Experimental results

## Rh (298 K)
Measured results
standard entropy: 31.51 J/(mol K)

## GeSe2 (hexagonal, 298 K)
Measured results
standard entropy: 112.5 J/(mol K)

## VB (298 K)
Measured results
standard entropy: 28 J/(mol K)

## S (α, rhombic)
Measured results
standard entropy: 31.8 J/(mol K)

## CaAl2Si2O8 (anorthite, 298.15 K)
Measured results
standard entropy: 205.43 J/(mol K)

## Ti10O19 (298 K)
Measured results
standard entropy: 504.09 J/(mol K)

## PbI2 (298 K)
Measured results
standard entropy: 174.8 J/(mol K)

## SbOCl (298 K)
Measured results
standard entropy: 107.53 J/(mol K)

## KBO2 (trigonal)
Measured results
standard entropy: 80 J/(mol K)

## FeCl3 (AsI3 type, 298 K)
Measured results
standard entropy: 135 J/(mol K)

## TlNO3 (298 K)
Measured results
standard entropy: 159.8 J/(mol K)

## Cs (Im-3m, bcc, 298 K)
Measured results
standard entropy: 85.23 J/(mol K)

## ZrCl2 (R3m, trigonal, 298 K)
Measured results
standard entropy: 110 J/(mol K)

## W (298 K)
Measured results
standard entropy: 33 J/(mol K)

## HfO2 (298 K)
Measured results
standard entropy: 59.3 J/(mol K)

## V2O4 (298.15 K)
Measured results
standard entropy: 103.53 J/(mol K)

## CaMgSiO4 (monticellite, 298.15 K)
Measured results
standard entropy: 108.1 J/(mol K)

## (NH4)3ScF6 (298 K)
Measured results
standard entropy: 318 J/(mol K)

## CaO (298 K)
Measured results
standard entropy: 39.6 J/(mol K)

## VCl2 (298.15 K)
Measured results
standard entropy: 97.04 J/(mol K)

## PtS2 (298 K)
Measured results
standard entropy: 74.9 J/(mol K)

## TiN (from free-energy function at 298.15 K, 298.15 K)
Measured results
standard entropy: 30.3 J/(mol K)

## Ge (Fd-3m, diamond, 298 K)
Measured results
standard entropy: 31.08 J/(mol K)

## Pt (298 K)
Measured results
standard entropy: 41.8 J/(mol K)

## Sb2Te3 (rhombohedral, 298 K)
Measured results
standard entropy: 246.4 J/(mol K)

## NiCl2 (298 K)
Measured results
standard entropy: 97.74 J/(mol K)

## UO2 (Fm-3m, uraninite, 298 K)
Measured results
standard entropy: 77.9 J/(mol K)

## Na4P2O7 (298 K)
Measured results
standard entropy: 270 J/(mol K)

## Sb4O6 (298 K)
Measured results
standard entropy: 220.9 J/(mol K)

## PbO (yellow, 298 K)
Measured results
standard entropy: 69 J/(mol K)

## SrF2 (298 K)
Measured results
standard entropy: 82.13 J/(mol K)

## Fe2(SO4)3 (R-3, 298.15 K)
Measured results
standard entropy: 307.5 J/(mol K)